V | experimental | superconducting temperature 5.5 K
Al (zero magnetic field) | experimental | superconducting temperature 1.196 K
MoN (Fm-3m, film, B1 (NaCl type), highest of ion beam deposited films, a(200) about 4.25 A, nitrogen content not exactly known) | experimental | superconducting temperature 12.8 K
NbTi | experimental | superconducting temperature 9.2 K
YBa2Cu3O6.95 (optimally doped) | experimental | superconducting temperature 93 K
NbN0.91 | experimental | superconducting temperature 15.72 K
K2.9Ba4.9Si46 (powder, Si46 clathrate) | experimental | superconducting temperature 3.2 K
Y0.9Ca0.1Ba2Cu3O6.96 (polycrystal) | experimental | superconducting temperature 80 K